Values from experiment

By experiment, one obtains for GaP (F-43m, zincblende, 298.15 K) a standard entropy of 51.4 J/(mol K). Measurements on ZnO (298 K) yield a standard entropy of 44 J/(mol K). By experiment, one obtains for B2O3 (298.15 K) a standard entropy of 53.97 J/(mol K). Measurements on Al2Si2O5(OH)4 (kaolinite, 298.15 K) yield a standard entropy of 205 J/(mol K). Measurements on Ag2S (alpha, 298 K) yield a standard entropy of 145.6 J/(mol K). By experiment, one obtains for Na2Al2Si6O16 (298 K) a standard entropy of 420.1 J/(mol K). Measurements on TlBr (298 K) yield a standard entropy of 120 J/(mol K). By experiment, one obtains for CdSO4(H2O) (298 K) a standard entropy of 154 J/(mol K). By experiment, one obtains for HgTe (F-43m, sphalerite, 298 K) a standard entropy of 111.5 J/(mol K). By experiment, one obtains for AuSb2 (298 K) a standard entropy of 119.3 J/(mol K). Measurements on OsO4 (298 K) yield a standard entropy of 144 J/(mol K). By experiment, one obtains for Ag2S (monoclinic, 298 K) a standard entropy of 143.5 J/(mol K).